Values from experiment

CrN (film, HV0.01, mean value, tool coating) by measurement -> Vickers hardness 1750 kgf/mm²
Ti0.746V0.135Al0.119 (β, quenched from beta field, composition converted from nominal wt%) by measurement -> Vickers hardness 280 kgf/mm²
Ti5Si3 (P63/mcm, D8_8, Mn5Si3 type) by measurement -> Vickers hardness 986 kgf/mm²
Zr0.8Ho0.2O1.9 (Fm-3m, polycrystal, cubic fluorite, arc-melted, 50 g load, nominal composition) by measurement -> Vickers hardness 1450 kgf/mm²